Task: give the experimental result for NaMgF3 (perovskite (orthorhombic), 298 K).
Answer: elastic constant C22 147.3 GPa